compound & method & unit cell \\
\hline
Ca10(Si2O7)2(SiO4)(OH)2Cl2 (rustumite) & experiment & a = 7.62 Å, b = 18.55 Å, c = 15.51 Å \\
UAs & experiment & a = 5.779 Å \\